Laboratory data

compound, source, piezoelectric coefficient d12 [pC/N]
SiO2 (quartz), measured, -2.3
LiH3(SeO3)2 (298 K), measured, -22